Table 9. Band gap of some solids
Material	E_g (eV)
Sb2Se1.5Te1.5	0.09
Li₂CdSnSe₄	2.2